Experimental results

compound, source, monoclinic angle β [°]
AlBr3 (P21/a setting), experimental, 96
"BiPO4 (powder, monoclinic P21/n)", experimental, 103.69
Lu2SiO5 (monoclinic), experimental, 122.22
MnF3 (monoclinic), experimental, 92.74
"MgZn2 (η', distorted Ni2In (B8_2) type, precipitate in Al-Zn-Mg alloy)", experimental, 120
"Zn(HSeO3)2(H2O)2 (earlier cell setting, described as ZnSe2O5·3H2O)", experimental, 82.5
NaPO3 (B), experimental, 85.7
"Pb2MnTeO6 (monoclinic, room-temperature phase, 298 K)", experimental, 89.931
PbCrO4 (crocoite), experimental, 102.5
Fe(UO2PO4)2(H2O)8 (bassetite), experimental, 90.53
Ca2Al2.7Fe0.3Si3O12(OH) (epidote), experimental, 115.47
K3Na2LiTeO6, experimental, 93.8